Measurements on (SbO)2WO4 (tungstibite) yield a unit cell of a = 8.59 Å, b = 9.58 Å, c = 6.12 Å. By experiment, one obtains for Sr(Co0.5Mo0.5)O3 a unit cell of a = 3.94 Å, c = 3.98 Å.